{"formula": "TbCuTl (P63/mmc, CaIn2 type)", "source": "measured", "unit cell": "a = 4.599 Å, c = 7.18 Å"}
{"formula": "Fe3(PO4)2 (sarcopside)", "source": "measured", "unit cell": "a = 10.437 Å, b = 4.768 Å, c = 6.026 Å"}
{"formula": "Co2HfSn (Fm-3m, powder, AlCu2Mn type)", "source": "measured", "unit cell": "a = 6.201 Å"}
{"formula": "Cs3C60 (Fm-3m, powder, fcc, refined composition Cs2.942C60, 298 K)", "source": "measured", "unit cell": "a = 14.756 Å"}
{"formula": "Pb2Cu(OH)(AsO4)(SO4) (arsentsumebite)", "source": "measured", "unit cell": "a = 7.84 Å, b = 5.92 Å, c = 8.85 Å"}
{"formula": "Tm3Ni13B2 (P6/mmm, 298 K)", "source": "measured", "unit cell": "c = 10.933 Å"}
{"formula": "Ca5(PO4)3Cl (chlorapatite, monoclinic)", "source": "measured", "unit cell": "a = 19.21 Å, b = 6.785 Å, c = 9.605 Å"}
{"formula": "Pd2MnIn (L21/B2, 298 K)", "source": "measured", "unit cell": "a = 6.373 Å"}
{"formula": "Hf3Si2 (P4/mbm, U3Si2 type)", "source": "measured", "unit cell": "a = 7 Å"}
{"formula": "Al49Cu17Yb8 (I4/mmm, τ3)", "source": "measured", "unit cell": "a = 8.565 Å, c = 16.255 Å"}
{"formula": "SiC (hexagonal)", "source": "measured", "unit cell": "a = 3.082 Å"}
{"formula": "CeScO3 (orthorhombic perovskite, axis setting with b longest, 298 K)", "source": "measured", "unit cell": "a = 5.787 Å, b = 8.047 Å, c = 5.626 Å"}
{"formula": "BaCO3 (rhombohedral, 1103 to 1123 K)", "source": "measured", "unit cell": "a = 5.205 Å, c = 10.55 Å"}
{"formula": "ZrB2 (P6/mmm, AlB2 type)", "source": "measured", "unit cell": "a = 3.167 Å, c = 3.529 Å"}
{"formula": "KAlO2 (Fd-3m, cubic)", "source": "measured", "unit cell": "a = 7.69 Å"}
{"formula": "HoVO3 (orthorhombic, Pnma setting)", "source": "measured", "unit cell": "a = 5.614 Å, b = 7.626 Å, c = 5.303 Å"}